Values from experiment

[measured] NaFe3B3Al6Si6O27(OH)3F (schorl (tourmaline)): elastic constant C33 = 174 GPa
[measured] CdS: elastic constant C33 = 93.6 GPa
[measured] Sn (tetragonal, adiabatic, 293 K): elastic constant C33 = 87.6 GPa
[measured] Hf (hexagonal, 298 K): elastic constant C33 = 197 GPa
[measured] Mg (hexagonal, adiabatic, 298 K): elastic constant C33 = 61.64 GPa
[measured] Gd2(MoO4)3: elastic constant C33 = 101 GPa
[measured] CaCO3 (R-3c, calcite, 298 K): elastic constant C33 = 85.31 GPa
[measured] KH2PO4 (I-42d, constant electric field, 298 K): elastic constant C33 = 56.8 GPa
[measured] Te (293 K): elastic constant C33 = 76.4 GPa
[measured] WC: elastic constant C33 = 972 GPa
[measured] ZnS (P63mc, wurtzite, adiabatic, 298 K): elastic constant C33 = 139.6 GPa
[measured] TiO2 (tetragonal, 298 K): elastic constant C33 = 480 GPa